Values from experiment

In the laboratory, TiSi2 (Fddd, C54) shows a melting point of 1542 °C.
According to lab measurements, Sn (tetragonal (white)) has a melting point of 231.85 °C.
According to lab measurements, Ni2P (congruent) has a melting point of 1110 °C.
In the laboratory, La2S3 (γ) shows a melting point of 2095 °C.
According to lab measurements, Fe3Zr (Fm-3m, Mn23Th6 type, incongruent, peritectic) has a melting point of 1480 °C.
According to lab measurements, NaNbCl6 (table footnote: melts with decomposition) has a melting point of 430 °C.
According to lab measurements, RbIBr2 has a melting point of 225 °C.
In the laboratory, CuCN shows a melting point of 474.5 °C.
In the laboratory, PtB (hexagonal, approximate) shows a melting point of 920 °C.
According to lab measurements, MnSi2 (incongruent) has a melting point of 1150 °C.
In the laboratory, V2O5 (approximate) shows a melting point of 690 °C.
In the laboratory, Y3Si5 (β, incongruent) shows a melting point of 1635 °C.